Measured properties

MgO (adiabatic, 298 K) was studied experimentally, and its elastic constant C11 equals 286 GPa.

GaAs was studied experimentally, and its elastic constant C11 equals 118.88 GPa.

Ta (bcc) was studied experimentally, and its elastic constant C11 equals 263.9 GPa.

As measured, Fe2SiO4 (400 K) is found to have an elastic constant C11 of 262.2 GPa.

C (Fd-3m, diamond, 300 K) was studied experimentally, and its elastic constant C11 equals 1076 GPa.

As measured, CsI (Pm-3m, CsCl structure, adiabatic, 4.2 K) is found to have an elastic constant C11 of 27.37 GPa.

TaC (Fm-3m, B1) was studied experimentally, and its elastic constant C11 equals 550 GPa.

As measured, CsCl (Pm-3m, CsCl type, 286 K) is found to have an elastic constant C11 of 36.83 GPa.

As measured, W (298 K) is found to have an elastic constant C11 of 523.3 GPa.

Sn (tetragonal, adiabatic, 288 K) was studied experimentally, and its elastic constant C11 equals 75.3 GPa.

NaCl (average of 17 experimental data sets) was studied experimentally, and its elastic constant C11 equals 48.8 GPa.

Bi12GeO20 (I23, 300 K) was studied experimentally, and its elastic constant C11 equals 128 GPa.

LiCl (Fm-3m, NaCl structure, adiabatic, 298 K) was studied experimentally, and its elastic constant C11 equals 49.43 GPa.

LiNbO3 (trigonal, 298 K) was studied experimentally, and its elastic constant C11 equals 203 GPa.

TlAl(SO4)2(H2O)12 (298 K) was studied experimentally, and its elastic constant C11 equals 29 GPa.

As measured, LiF (Fm-3m, rock-salt) is found to have an elastic constant C11 of 117.7 GPa.

As measured, KF (Fm-3m, NaCl structure, adiabatic, 298 K) is found to have an elastic constant C11 of 65.6 GPa.

Au (Fm-3m, fcc, 298 K) was studied experimentally, and its elastic constant C11 equals 192.9 GPa.

Na (298 K) was studied experimentally, and its elastic constant C11 equals 7.32 GPa.

Gd (P63/mmc, hcp, 298 K) was studied experimentally, and its elastic constant C11 equals 67.8 GPa.

As measured, Ti0.27V0.73 (bcc) is found to have an elastic constant C11 of 192.27 GPa.

Al (300 K) was studied experimentally, and its elastic constant C11 equals 103.9 GPa.

As measured, Ag2Al (P63/mmc, hcp, adiabatic, 298 K) is found to have an elastic constant C11 of 141.5 GPa.

As measured, Ru (P63/mmc, hcp, adiabatic, 298 K) is found to have an elastic constant C11 of 562.6 GPa.

As measured, Li is found to have an elastic constant C11 of 14.8 GPa.

As measured, SiO2 (coesite, 298 K) is found to have an elastic constant C11 of 161 GPa.

As measured, FeS2 (Pa-3, pyrite, 373 K) is found to have an elastic constant C11 of 383.5 GPa.

Al2O3 (1800 K) was studied experimentally, and its elastic constant C11 equals 427.2 GPa.

CO (α, 61 K) was studied experimentally, and its elastic constant C11 equals 2.41 GPa.

As measured, Al2O3 (R-3c, sapphire) is found to have an elastic constant C11 of 497.6 GPa.

AgMg (beta', 77 K) was studied experimentally, and its elastic constant C11 equals 87.2 GPa.

As measured, Al (300 K) is found to have an elastic constant C11 of 107 GPa.